Experimental results

| compound | refractive index, measured |
|---|---|
| Al6Si2O13 (Pbam, at 589 nm, mullite, middle principal value) | 1.641 |
| Si (amorphous, film, at 4100 nm, sputtered, unhydrogenated, density 2.29 g/cm3) | 3.84 |
| TlBr (at 4300 nm) | 2.35 |
| NaMn2(Si3BO9)(OH)2(H2O)2 (P-1, at 589 nm, nolzeite, greatest principal value) | 1.636 |
| AlAsO4(H2O)2 (Pbca, at 589 nm, mansfieldite, greatest principal value) | 1.642 |
| Al2O3 (corundum, sapphire) | 1.77 |
| BeO (at 589 nm, before irradiation, least principal value) | 1.719 |
| Au (film, at 450 nm) | 1.4 |
| Ca(IO3)2(H2O)6 (at 1060 nm, along a, 298 K) | 1.582 |
| Ca(AlSi2O6)2(H2O)2 (at 589 nm, wairakite, greatest principal value) | 1.502 |
| MgSiF6(H2O)6 (at 589 nm, greatest principal value) | 1.3602 |
| AlN (P63mc, at 589 nm, wurtzite (B4), in the basal plane) | 2.13 |
| Ca5(PO4)3Cl (at 589 nm, chlorapatite, monoclinic, mean index, hydrothermally grown) | 1.674 |
| HoFeO3 (at 793100 nm, orthoferrite, at 378 GHz, along c, 300 K) | 5.12 |
| K3Li2Nb5O15 (at 600 nm, in the basal plane, 303 K) | 2.2899 |
| NH4Al(SO4)2(H2O)12 (Pa-3, at 486 nm) | 1.4648 |